Laboratory data

When Cs (at 12 MHz) is measured, the transverse speed of sound is 590 m/s.
When SiO2 (amorphous, fused silica, approximate typical value, 298 K) is measured, the transverse speed of sound is 3800 m/s.
Researchers measured LiIO3 (point group 6, piezoelectrically stiffened, thickness-shear mode, in the basal plane) and found that its transverse speed of sound is 2520 m/s.
When Mo is measured, the transverse speed of sound is 3347 m/s.
When Gd10(SiO4)6O3 (P63/m, oxyapatite) is measured, the transverse speed of sound is 3025.3 m/s.
When CaMgSi2O6 (C2/c, diopside, isotropic average, natural mineral) is measured, the transverse speed of sound is 4390 m/s.
When Al (polarised in (100) plane, along [100]) is measured, the transverse speed of sound is 3236 m/s.
Researchers measured Zn4Si2O7(OH)2(H2O) (hemimorphite, single observed shear mode, near a-c plane; along = direction cosines, along [0.632,-0.013,-0.775], 298 K) and found that its transverse speed of sound is 2971 m/s.
Researchers measured SiO2 (quartz, slow shear mode C, polarised along X, AT cut (Y cut rotated 35°15'), along normal to AT cut) and found that its transverse speed of sound is 3320 m/s.
When Bi2O2Se is measured, the transverse speed of sound is 1637 m/s.
Researchers measured Fe0.95O (wustite, isotropic average from single-crystal constants) and found that its transverse speed of sound is 2853 m/s.
When Bi2Sr2CaCu2O8 (ceramic, Bi2212, highly textured, fast shear polarized in ab-plane, in the basal plane, 290 K) is measured, the transverse speed of sound is 2460 m/s.